{"formula": "Fe (Im-3m, bcc, 298 K)", "source": "experimental", "linear thermal expansion coefficient [10⁻⁶/K]": 12.1}
{"formula": "Al2O3 (corundum, approximate value, 293 K)", "source": "experimental", "linear thermal expansion coefficient [10⁻⁶/K]": 5.5}
{"formula": "BN (ceramic, hot-pressed, perpendicular orientation, 298 to 623 K)", "source": "experimental", "linear thermal expansion coefficient [10⁻⁶/K]": 10.15}
{"formula": "CrSi2 (P6222, C40)", "source": "experimental", "linear thermal expansion coefficient [10⁻⁶/K]": 13}
{"formula": "Bi (in the basal plane)", "source": "experimental", "linear thermal expansion coefficient [10⁻⁶/K]": 11.46}
{"formula": "Mg (273 to 373 K)", "source": "experimental", "linear thermal expansion coefficient [10⁻⁶/K]": 25.8}
{"formula": "Os (at STP)", "source": "experimental", "linear thermal expansion coefficient [10⁻⁶/K]": 5}
{"formula": "Au (fcc, 1200 K)", "source": "experimental", "linear thermal expansion coefficient [10⁻⁶/K]": 19.5}
{"formula": "Sb", "source": "experimental", "linear thermal expansion coefficient [10⁻⁶/K]": 11}
{"formula": "CrOBr (FeOCl type, along a, 78 to 300 K)", "source": "experimental", "linear thermal expansion coefficient [10⁻⁶/K]": 3}
{"formula": "Sn (approximate, in the basal plane, 298 K)", "source": "experimental", "linear thermal expansion coefficient [10⁻⁶/K]": 16}
{"formula": "NdBa0.5Sr0.25Ca0.25Co2O5.58 (P4/mmm, ceramic, layered double perovskite, in air, includes lattice oxygen loss, 303 to 1073 K)", "source": "experimental", "linear thermal expansion coefficient [10⁻⁶/K]": 19.8}
{"formula": "Mn3Cu0.5Ge0.5N (antiperovskite, negative expansion range near room temperature)", "source": "experimental", "linear thermal expansion coefficient [10⁻⁶/K]": -12}
{"formula": "Mg (standard conditions)", "source": "experimental", "linear thermal expansion coefficient [10⁻⁶/K]": 24.8}
{"formula": "PbSe (Fm-3m, rock-salt, 300 K)", "source": "experimental", "linear thermal expansion coefficient [10⁻⁶/K]": 19}
{"formula": "Fe0.905Co0.095 (provisional evaluated values, well-annealed alloy, 10 wt% Co, 1100 K)", "source": "experimental", "linear thermal expansion coefficient [10⁻⁶/K]": 15}
{"formula": "C (P63/mmc, graphite, along c, 293 K)", "source": "experimental", "linear thermal expansion coefficient [10⁻⁶/K]": 25.9}
{"formula": "(Fe0.97Mn0.03)3C (polycrystal, cementite, mean from 293 K to Curie temperature, along a, 293 K)", "source": "experimental", "linear thermal expansion coefficient [10⁻⁶/K]": 3}
{"formula": "Ag2Al (powder, along a, 500 K)", "source": "experimental", "linear thermal expansion coefficient [10⁻⁶/K]": 17}
{"formula": "Cu0.706Zn0.294 (70/30 brass)", "source": "experimental", "linear thermal expansion coefficient [10⁻⁶/K]": 19.9}
{"formula": "SiC (6H, along c)", "source": "experimental", "linear thermal expansion coefficient [10⁻⁶/K]": 4.68}
{"formula": "U (α, 800 K)", "source": "experimental", "linear thermal expansion coefficient [10⁻⁶/K]": 24.5}
{"formula": "LiAlSi2O6 (spodumene, d100 spacing, along a*, 297 to 1033 K)", "source": "experimental", "linear thermal expansion coefficient [10⁻⁶/K]": 6}
{"formula": "AgCl (713 K)", "source": "experimental", "linear thermal expansion coefficient [10⁻⁶/K]": 82.3}